Experimental results

Fe2O3 (γ (spinel), A site, relative to iron metal, for Fe, 298 K) | experimental | isomer shift 0.27 mm/s
MnI2 (against ZnTe, for I, 4.2 K) | experimental | isomer shift 0 mm/s